Measured properties

NH4N3 | measured | unit cell a = 8.948 Å, b = 3.808 Å, c = 8.659 Å